Experimental results

compound, source, Néel temperature [K]
CrAs (approximate), measured, 265
CoCl2 (rhombohedral), measured, 25